Measured properties

composition & method & Grüneisen parameter \\
\hline
Ca3Al2(SiO4)3 (grossular garnet, 300 K) & experiment & 1.22 \\
Si (nominal value, 300 K) & experiment & 0.4 \\
Rh (298 K) & experiment & 2.29 \\
Pt (from measured expansion, compressibility, heat capacity, 298 K) & experiment & 2.54 \\
NiF2 & experiment & 0.88 \\
Sn (tetragonal, from thermal expansion, bulk modulus and heat capacity) & experiment & 2.25 \\
HgTe (high-temperature value) & experiment & 0.46 \\
MnO (350 K) & experiment & 1.51 \\
CaF2 (Fm-3m, fluorite, 273.15 K) & experiment & 1.723 \\
NaCl (lattice part, limit T near 0 K, as -dlnTheta0/dlnV) & experiment & 1.04 \\
W & experiment & 1.62 \\